BSi3N2Cl9 by measurement -> melting point 65 °C
NaMnF3 by measurement -> melting point 770 °C
TiN by measurement -> melting point 2950 °C
InP by measurement -> melting point 1060 °C
Ag2S by measurement -> melting point 834 °C
KH2PO4 (approximate) by measurement -> melting point 253 °C
BeO by measurement -> melting point 2520 °C
Mg2Al4Si5O18 (cordierite) by measurement -> melting point 1470 °C
CaSO4 (anhydrite, whiskers) by measurement -> melting point 1450 °C
Ce (Im-3m, bcc) by measurement -> melting point 787 °C
Cs2O (hexagonal) by measurement -> melting point 490 °C
Pu2C3 (incongruent) by measurement -> melting point 2050 °C
MgCl2 (CdCl2 type) by measurement -> melting point 714 °C
XeF6 (solid) by measurement -> melting point 50 °C
Tb(NO3)3(H2O)6 by measurement -> melting point 89 °C
Mg2TiO4 by measurement -> melting point 1740 °C